Experimental results

When Ge (intrinsic diffusion, for Sb) is measured, the diffusion prefactor D0 is 17 cm²/s.

Researchers measured Fe (dilute, paramagnetic range below 911 C, for C, 1033 to 1184 K) and found that its diffusion prefactor D0 is 0.078 cm²/s.